Reported measurements

composition & method & elastic constant C55 [GPa] \\
\hline
(NH4)2BeF4 (190 K) & experiment & 5.59 \\